Measured properties

[measured] SiO2 (quartz, left-hand quartz, crystal axes): elastic constant C14 = -18 GPa
[measured] TiSe2 (P-3m1, trigonal, uncertainty ±10 in same units): elastic constant C14 = 12 GPa
[measured] Bi (trigonal, 298 K): elastic constant C14 = 7.3 GPa
[measured] SiO2 (α-quartz, 293 K): elastic constant C14 = -18 GPa
[measured] LiTaO3 (constant field, 298 K): elastic constant C14 = -10 GPa
[measured] As (R-3m, α-As): elastic constant C14 = -4.2 GPa